[experimental] K2Mg(SO4)2(H2O)6 (schoenite): density = 2.1 g/cm³
[experimental] Sb2O4 (specific gravity): density = 6.695 g/cm³
[experimental] UO (Fm-3m, NaCl type): density = 14.1 g/cm³
[experimental] Na (273 K): density = 0.972 g/cm³
[experimental] Pb0.94La0.06(Zr0.65Ti0.35)0.985O3 (ceramic): density = 7.86 g/cm³
[experimental] TlPrTe2 (R-3m, α-NaFeO2 type): density = 6.76 g/cm³
[experimental] YBiTe3 (R-3m, Bi2Te2S type): density = 6.7 g/cm³
[experimental] Li (specific gravity relative to water at 4 C): density = 0.53 g/cm³
[experimental] WO3 (film, anodic passive film on the metal): density = 6.5 g/cm³
[experimental] Cd(NH4)2(SO4)2(H2O)6 (monoclinic, 293 K): density = 2.061 g/cm³
[experimental] Ca4(Si3O9)(OH)2 (P-1, foshagite, calculated from X-ray cell): density = 2.736 g/cm³
[experimental] Na8KSi9O18(OH)9(H2O)19 (P21/c, megacyclite, measured specific gravity): density = 1.82 g/cm³
[experimental] Ca5(PO4)3F (apatite, natural green apatite, 0.57 wt% CO2, minor rare earths): density = 3.22 g/cm³
[experimental] CaBe0.75Ge1.25 (P6/mmm, AlB2 type): density = 3.8 g/cm³
[experimental] Cr3C2 (orthorhombic): density = 6.65 g/cm³
[experimental] Cr2O3 (rhombohedral, 298 K): density = 5.22 g/cm³
[experimental] Sr(NO2)2: density = 2.997 g/cm³
[experimental] Na2B4O5(OH)4(H2O)8 (C2/c, borax): density = 1.71 g/cm³
[experimental] NiS: density = 5.3 g/cm³
[experimental] (MgCO3)3Mg(OH)2(H2O)3: density = 2.18 g/cm³
[experimental] Zr2S3 (cubic, theoretical density): density = 4.29 g/cm³
[experimental] Pb2Cl2CO3 (phosgenite, synthetic crystals, specific gravity, 288 K): density = 6.134 g/cm³
[experimental] FeSO4(H2O)7 (287.55 K): density = 1.8988 g/cm³
[experimental] CaMg(CO3)2 (dolomite, 299 K): density = 2.866 g/cm³
[experimental] Ca6Si6O17(OH)2 (xonotlite): density = 2.71 g/cm³
[experimental] C (Fd-3m, diamond, theoretical density of pure crystal): density = 3.5153 g/cm³
[experimental] FeSi (P213, FeSi type): density = 6.171 g/cm³
[experimental] SrCO3 (strontianite, natural mineral, specific gravity): density = 3.7 g/cm³
[experimental] Gd (293 K): density = 7.98 g/cm³
[experimental] BeO (ceramic, listed as bulk density): density = 3 g/cm³
[experimental] Ca4(PO4)2O (P21, monoclinic): density = 3.05 g/cm³
[experimental] K2PtCl4: density = 3.38 g/cm³